{"formula": "Cu6Sn5 (η, 298 K)", "source": "experimental", "Poisson's ratio": 0.31}
{"formula": "SnF2 (monoclinic, Hill average of single-crystal constants, 293 K)", "source": "experimental", "Poisson's ratio": 0.22}
{"formula": "NaAlSi3O8 (albite)", "source": "experimental", "Poisson's ratio": 0.27}
{"formula": "W (polycrystal, polycrystalline average)", "source": "experimental", "Poisson's ratio": 0.28}
{"formula": "Kr (fcc, load along [110], transverse strain along [1-10]; from measured elastic constants, along [110], 0 K)", "source": "experimental", "Poisson's ratio": -0.078}
{"formula": "NaCl (Fm-3m, halite)", "source": "experimental", "Poisson's ratio": 0.25}
{"formula": "FeB", "source": "experimental", "Poisson's ratio": 0.15}
{"formula": "KCl (Fm-3m, polycrystal, NaCl structure, Voigt-Reuss-Hill average of single-crystal constants, 298 K)", "source": "experimental", "Poisson's ratio": 0.28}
{"formula": "Al2O3 (bulk value)", "source": "experimental", "Poisson's ratio": 0.28}
{"formula": "H2O (polycrystal, ice, 273 K)", "source": "experimental", "Poisson's ratio": 0.33}
{"formula": "Si3N4 (amorphous, film, PECVD, mixed frequency, from long and square membranes)", "source": "experimental", "Poisson's ratio": 0.23}
{"formula": "Ag (Fm-3m, polycrystal, fcc, derived from measured elastic moduli)", "source": "experimental", "Poisson's ratio": 0.37}
{"formula": "W (polycrystal, rough value)", "source": "experimental", "Poisson's ratio": 0.3}
{"formula": "CaF2 (Hill average of single-crystal constants, 273.1 K)", "source": "experimental", "Poisson's ratio": 0.28}
{"formula": "Al2O3 (ceramic, 3% porosity)", "source": "experimental", "Poisson's ratio": 0.24}
{"formula": "Cu (Fm-3m, fcc, 293 K)", "source": "experimental", "Poisson's ratio": 0.35}
{"formula": "W (typical handbook value, wrought metal, 298 K)", "source": "experimental", "Poisson's ratio": 0.27}
{"formula": "BaF2 (Fm-3m, fluorite, Hill average of single-crystal constants, 295 K)", "source": "experimental", "Poisson's ratio": 0.3}
{"formula": "SrSO4 (Pnma, celestine)", "source": "experimental", "Poisson's ratio": 0.38}
{"formula": "Si3N4 (ceramic, hot-pressed)", "source": "experimental", "Poisson's ratio": 0.28}
{"formula": "Ag (annealed, >99.9% purity, 296 K)", "source": "experimental", "Poisson's ratio": 0.36}
{"formula": "NiTi", "source": "experimental", "Poisson's ratio": 0.33}
{"formula": "Ni (fcc, commercial purity)", "source": "experimental", "Poisson's ratio": 0.31}
{"formula": "PbTiO3 (ceramic, perovskite, approximate)", "source": "experimental", "Poisson's ratio": 0.2}
{"formula": "Pb (polycrystal, polycrystalline average)", "source": "experimental", "Poisson's ratio": 0.4}
{"formula": "C (Fd-3m, polycrystal, diamond, isotropic aggregate average computed from measured single-crystal constants, 300 K)", "source": "experimental", "Poisson's ratio": 0.07}
{"formula": "Si3N4 (ceramic, commercial sintered grade SN282, 298 K)", "source": "experimental", "Poisson's ratio": 0.28}
{"formula": "Al2O3 (ceramic, density 3.90 g/cm3, 298 K)", "source": "experimental", "Poisson's ratio": 0.23}
{"formula": "NaI (Fm-3m, rock salt, from stiffness constants, along [100])", "source": "experimental", "Poisson's ratio": 0.23}
{"formula": "Al2O3 (ceramic, 99.7 wt.% purity)", "source": "experimental", "Poisson's ratio": 0.27}
{"formula": "ZnO (polycrystal, hexagonal, 293 K)", "source": "experimental", "Poisson's ratio": 0.36}
{"formula": "Fe2SiO4 (isotropic aggregate average, 300 K)", "source": "experimental", "Poisson's ratio": 0.34}